Some typical values of the band gap are 0 eV for Tl2Mo6Se6 and 0 eV for GaMo3.